Measured properties

Cu2Sb (298 K) | measured | formation enthalpy -2.74 kcal/mol
CaAl2Si2O8 (anorthite, hexagonal, 298 K) | measured | formation enthalpy -1004.3 kcal/mol
AlH3 (hexagonal, 298.15 K) | measured | formation enthalpy -2.73 kcal/mol
BaO2 (298 K) | measured | formation enthalpy -152.5 kcal/mol
CaN2O2(H2O)4 | measured | formation enthalpy -405.7 kcal/mol
Li2S (298 K) | measured | formation enthalpy -106.7 kcal/mol
CaH2 (PbCl2 type, 298 K) | measured | formation enthalpy -44.5 kcal/mol
Ca3MgSi2O8 (merwinite, 298 K) | measured | formation enthalpy -1090.9 kcal/mol
RbF (Fm-3m, NaCl structure, 298 K) | measured | formation enthalpy -131.8 kcal/mol
NdS (298 K) | measured | formation enthalpy -111 kcal/mol
(Hg2N)2O | measured | formation enthalpy 76.3 kcal/mol
GaN (standard heat of formation extracted from N2 equilibrium pressure curve) | measured | formation enthalpy -37.7 kcal/mol
PbCO3 (crystalline) | measured | formation enthalpy -169.84 kcal/mol
TiOCl (298 K) | measured | formation enthalpy -180 kcal/mol
TiN (face-centred cubic) | measured | formation enthalpy -80.5 kcal/mol
SbF3 (298 K) | measured | formation enthalpy -217.2 kcal/mol
TaSi2 (approximate value) | measured | formation enthalpy -28 kcal/mol
Er(BrO3)3(H2O)9 (298 K) | measured | formation enthalpy -844.9 kcal/mol
TiB (298 K) | measured | formation enthalpy -38.3 kcal/mol
KOH | measured | formation enthalpy -104.6 kcal/mol
Mn3O4 (298 K) | measured | formation enthalpy -332 kcal/mol
Mn3O4 | measured | formation enthalpy -328 kcal/mol
ICl (298 K) | measured | formation enthalpy -8.4 kcal/mol
Fe3C (Pnma, cementite, 298 K) | measured | formation enthalpy 5 kcal/mol
MgO (periclase, macrocrystalline, 298 K) | measured | formation enthalpy -143.81 kcal/mol
Ce(OH)3 | measured | formation enthalpy -336.2 kcal/mol
BeO (α, 298 K) | measured | formation enthalpy -145.4 kcal/mol
MoO2Cl2 (298 K) | measured | formation enthalpy -171.4 kcal/mol
LaSn3 (Pm-3m, AuCu3 type, 298 K) | measured | formation enthalpy -60.25 kcal/mol
BaSiF6 (298 K) | measured | formation enthalpy -705.6 kcal/mol
ICl3 (298 K) | measured | formation enthalpy -21.8 kcal/mol
Mg5Al2Si3O10(OH)8 (chlorite, 298 K) | measured | formation enthalpy -2127.5 kcal/mol